## ErSb (Fm-3m, for Er)
Lab-measured results
ordered moment: 7 μB